Measured properties

composition, source, Debye temperature [K]
Ba8NiZn6.6Ge38.4 (clathrate), experimental, 200